{"formula": "LaB6 ((110) face, effective work function, 1600 K)", "source": "experimental", "work function [eV]": 2.89}
{"formula": "TiO2 (effective work function at T, 2000 K)", "source": "experimental", "work function [eV]": 4.7}
{"formula": "C (graphite)", "source": "experimental", "work function [eV]": 4.4}
{"formula": "Cs (thermionic)", "source": "experimental", "work function [eV]": 2.14}